| formula | melting point [°C], measured |
|---|---|
| NH4Al(SO4)2(H2O)12 (Pa-3, tschermigite, melts in its water of crystallization) | 93 |
| Co (β fcc) | 1495 |
| FeO (wüstite, approximate value) | 1370 |
| Cr2O3 (hexagonal) | 2266 |
| Hg2GeSe2Te2 (incongruent) | 477 |
| Se | 221.18 |
| Zn | 423 |
| Ga2Sn2S5 (orthorhombic, incongruent) | 662 |
| Mn3O4 | 1565 |
| Ca2AlFeO5 (Pnma, brownmillerite) | 1410 |
| CsBr | 636 |
| SmBr3 (orthorhombic) | 640 |